formula & method & work function [eV] \\
\hline
TbB6 (one of two conflicting values) & experiment & 3.26 \\
TiC ((111) face) & experiment & 4.7 \\
CeB6 & experiment & 3 \\
Ag (typical value, 293 K) & experiment & 4.3 \\